Measured properties

Kr (solid) was studied experimentally, and its melting point equals 116.2 K.